Reported measurements

According to lab measurements, Al(H2PO4)3 (R-3c, rhombohedral) has a unit cell of a = 7.858 Å, c = 24.956 Å.
According to lab measurements, Co2.68Fe0.32Sn2S2 (trigonal) has a unit cell of a = 5.367 Å, c = 13.195 Å.
According to lab measurements, Zn4Al2(OH)12(CO3)(H2O)3 (P63/mmc, zaccagnaite-2H) has a unit cell of a = 3.072 Å, c = 15.114 Å.
According to lab measurements, KLi2AlSi4O10F2 (polylithionite-1M) has a unit cell of a = 5.186 Å, b = 8.968 Å, c = 10.029 Å.
In the laboratory, Fe35Ni25Co15Cr20Al5 (polycrystal, fcc, as cast) shows a unit cell of a = 3.571 Å.
According to lab measurements, AlCl3 (monoclinic) has a unit cell of a = 5.91 Å, b = 10.24 Å, c = 6.16 Å.
According to lab measurements, CoGe2 has a unit cell of a = 5.68 Å, b = 5.68 Å, c = 10.81 Å.
According to lab measurements, HoAs (Fm-3m, NaCl type) has a unit cell of a = 5.769 Å.
In the laboratory, Ag2HgSnSe4 (orthorhombic) shows a unit cell of c = 6.972 Å.
According to lab measurements, Mg2TiO4 (spinel) has a unit cell of a = 8.457 Å.
In the laboratory, Ca5(PO4)3Cl (P63/m, apatite) shows a unit cell of a = 9.628 Å, c = 6.764 Å.
In the laboratory, Rb2ZrF6 (P-3m1) shows a unit cell of a = 6.16 Å, c = 4.82 Å.